Laboratory data

compound & method & birefringence \\
\hline
Al2Si2O5(OH)4 (at 589 nm, kaolinite) & experiment & 0.006 \\
LiNbO3 & experiment & 0.095 \\
NaAlSiO4 (at 589 nm, nepheline) & experiment & 0.005 \\